Laboratory data

Q: What thermal conductivity has been measured for ZnO (ceramic, gray, bulk density 5.20 g/cm3, 366 K)?
A: 20.4 W/(m K).